Values from experiment

- PbF2 (cubic, 300 K): elastic constant C12 (measured) 47.2 GPa
- Mo (293 K): elastic constant C12 (measured) 176 GPa
- SmS (Fm-3m, cubic): elastic constant C12 (measured) 11 GPa
- Fe (Im-3m, bcc, 298 K): elastic constant C12 (measured) 136 GPa
- TeO2 (paratellurite, 298 K): elastic constant C12 (measured) 48.6 GPa
- Al71Ni16Co13 (decagonal quasicrystal (S1-type superstructure)): elastic constant C12 (measured) 57.36 GPa
- GaSb (adiabatic, 298 K): elastic constant C12 (measured) 41.2 GPa
- Ba(NO2)2(H2O) (constant electric field): elastic constant C12 (measured) 27.5 GPa
- KMnF3 (perovskite, 298 K): elastic constant C12 (measured) 40.5 GPa
- Fe (extrapolated to 0 K, 0 K): elastic constant C12 (measured) 138.1 GPa
- GaAs (F-43m, zincblende, 77 K): elastic constant C12 (measured) 56.6 GPa
- NbN (film, cubic single-crystal film): elastic constant C12 (measured) 152 GPa
- Na1.87Mg1.18Si4.94O12 (garnet, 298 K): elastic constant C12 (measured) 96 GPa
- H2O (ice I, value at 0 C of polynomial fit to measured data, 273 K): elastic constant C12 (measured) 6.487 GPa
- KI (Fm-3m, rock salt): elastic constant C12 (measured) 4.26 GPa
- LiCl: elastic constant C12 (measured) 22.6 GPa